Experiments find that LiMn2O4 (spinel) has a unit cell of a = 8.243 Å.
Experiment gives Cu2Mg (cF24) a unit cell of a = 7.04 Å.
Experiment gives Ba(Ho0.5Nb0.5)O3 (Fm-3m, (NH4)3FeF6 type ordered perovskite) a unit cell of a = 8.434 Å.
Experiments find that Ni2SiO4 (Fd-3m, spinel) has a unit cell of a = 8.044 Å.
Experiment gives AgFe2S3 (sternbergite, 298 K) a unit cell of a = 11.6 Å, b = 12.675 Å, c = 6.63 Å.
Experiments find that La1.85Sr0.15Cu0.975Ni0.025O4 (powder) has a unit cell of a = 3.792 Å, c = 13.218 Å.
Experiment gives MnO2 (ramsdellite, Pbnm setting) a unit cell of a = 4.533 Å, b = 9.27 Å, c = 2.866 Å.
Experiment gives RbCaF3 (perovskite type) a unit cell of a = 4.452 Å.
Experiment gives Yb0.25Au0.53In0.22 (Im-3m, alpha-Fe type) a unit cell of a = 3.428 Å.
Experiments find that ZnTe (film, heavily N-doped p-type film, in-plane lattice parameter) has a unit cell of a = 6.078 Å.
Experiment gives La2S3 (α) a unit cell of c = 4.144 Å.
Experiment gives Na3.98Ca1.02GaSb3 (monoclinic, 200 K) a unit cell of a = 9.151 Å, b = 8.985 Å, c = 12.23 Å.